Values from experiment

Nb2Be17 (hR19) by measurement -> Poisson's ratio 0.121
C (Fd-3m, diamond) by measurement -> Poisson's ratio 0.08
Si3N4 (ceramic, hot-pressed with MgO sintering aid, 298 K) by measurement -> Poisson's ratio 0.25
PbF2 (Fm-3m, fluorite, Hill average of single-crystal elastic constants, 298 K) by measurement -> Poisson's ratio 0.334
Si (isotropic average) by measurement -> Poisson's ratio 0.22
SiC (4H or 6H polytype, 298 K) by measurement -> Poisson's ratio 0.21
Pt0.697Ir0.303 (1073 K) by measurement -> Poisson's ratio 0.359
BaO (Fm-3m, rock salt, adiabatic, Hill average of single-crystal constants, 280 K) by measurement -> Poisson's ratio 0.282
V3Si by measurement -> Poisson's ratio 0.298
Cr2AlC (polycrystal) by measurement -> Poisson's ratio 0.2
Er (298 K) by measurement -> Poisson's ratio 0.24
Al2O3 (ceramic, commercial AD-998 alumina, specific gravity 3.82, not fully dense) by measurement -> Poisson's ratio 0.21
Ag (polycrystal, polycrystalline average) by measurement -> Poisson's ratio 0.36
Cu (polycrystal, hard drawn) by measurement -> Poisson's ratio 0.33
WC by measurement -> Poisson's ratio 0.2
B4C (ceramic, derived from measured wave speeds) by measurement -> Poisson's ratio 0.1723
Al2O3 (-S13/S33, stress along c, along c, 298 K) by measurement -> Poisson's ratio 0.17
Mg65Cu25Y10 (amorphous) by measurement -> Poisson's ratio 0.329
WC (hexagonal) by measurement -> Poisson's ratio 0.235
Pr (polycrystal, 298 K) by measurement -> Poisson's ratio 0.31
MgF2 by measurement -> Poisson's ratio 0.276
MgO by measurement -> Poisson's ratio 0.187
Cu0.69Zn0.31 (polycrystal, brass, 68% Cu, 298 K) by measurement -> Poisson's ratio 0.35
Al67Ti25Fe8 (Pm-3m, L1_2, 298 K) by measurement -> Poisson's ratio 0.14